## BeO (P63mc, bromellite, 250 K)
Experimental results
thermal conductivity: 420 W/(m K)

## ThO2 (ceramic, dense, fine-grained, typical value, 773 K)
Experimental results
thermal conductivity: 6 W/(m K)